Measured properties

Experiment gives MnF2 (tetragonal) a density of 3.93 g/cm³. Experiment gives Rb (bcc, 293 K) a density of 1.533 g/cm³. Experiments find that Sr8Ga16Ge30 (X-ray density from lattice parameters) has a density of 5.4 g/cm³. Experiments find that Pb5S2I6 (monoclinic, calculated from X-ray cell) has a density of 6.743 g/cm³. Experiment gives Tb (P63/mmc, hcp) a density of 8.2 g/cm³. Experiment gives AlN a density of 3.24 g/cm³. Experiment gives B2S5 (tetragonal) a density of 1.85 g/cm³. Experiment gives Sn (Fd-3m, α, diamond) a density of 5.765 g/cm³. Experiment gives Ba7.79Ga14.81Si31.40 (polycrystal, clathrate, 298 K) a density of 4.34 g/cm³. Experiments find that Ca3SiO5 (P1, triclinic) has a density of 3.14 g/cm³. Experiments find that C (P63/mmc, graphite, 298 K) has a density of 2.26 g/cm³. Experiment gives KMg3(OH)2Si3AlO10 (phlogopite) a density of 2.79 g/cm³. Experiments find that XeF6 (solid, 298 K) has a density of 3.56 g/cm³. Experiment gives La3InS6 (La3InS6 type, directly measured density) a density of 4.97 g/cm³. Experiments find that Fe4As2O11 (P-1, angelellite, X-ray density from cell) has a density of 4.862 g/cm³. Experiments find that ZnS (F-43m, sphalerite, 298 K) has a density of 4.04 g/cm³.